Measured properties

## Ca4Al2(SO4)(OH)12(H2O)6 (298 K)
Experimental results
formation enthalpy: -8750 kJ/mol

## CaO2 (I4/mmm, C11, 298 K)
Experimental results
formation enthalpy: -659 kJ/mol

## Ca4Fe2(SO4)(OH)12(H2O)6 (298 K)
Experimental results
formation enthalpy: -7660 kJ/mol

## Ag2SeO4 (powder, 298 K)
Experimental results
formation enthalpy: -423 kJ/mol